[experimental] GaAs (cubic (-43m)): static permittivity = 13.2